Measured properties

ZrO2 (ceramic) was studied experimentally, and its shear modulus equals 69 GPa. Nd (0 K) was studied experimentally, and its shear modulus equals 15.2 GPa. BAs (F-43m, zincblende, averaged) was studied experimentally, and its shear modulus equals 128 GPa. As measured, Zn is found to have a shear modulus of 37.17 GPa.